Reported measurements

Q: What Debye temperature has been measured for SrF2 (Fm-3m, fluorite, from low-temperature specific heat, calorimetric)?
A: 346 K.

Q: What Debye temperature has been measured for ZnSnAs2 (extrapolated to 0 K)?
A: 271.1 K.

Q: What Debye temperature has been measured for Ag (from specific heat at very low temperatures, calorimetric)?
A: 210 K.

Task: give the experimental result for NaBr.
Answer: Debye temperature 243 K

Task: give the experimental result for N2 (low-temperature form, from low-temperature heat capacity, calorimetric).
Answer: Debye temperature 68 K

Task: give the experimental result for K (cubic, elastic, 0 K).
Answer: Debye temperature 90.52 K

Q: What Debye temperature has been measured for Sn (average over temperature range, calorimetric)?
A: 165 K.

Task: give the experimental result for RbCdF3 (Pm-3m, perovskite (cubic), from room-temperature elastic constants, Hill average, elastic, 298 K).
Answer: Debye temperature 294.5 K